Measured properties

formula & method & activation energy of diffusion [meV] \\
\hline
Nb (Im-3m, bcc, for D) & experiment & 127 \\